Values from experiment

## AlSb (p-type, with Cu)
Measured results
Schottky barrier for holes: 0.44 eV

## GaN (chemically cleaned, air-exposed surface, with Ni)
Measured results
Schottky barrier for holes: 2.4 eV

## InP (p-type, with Ti)
Measured results
Schottky barrier for holes: 0.74 eV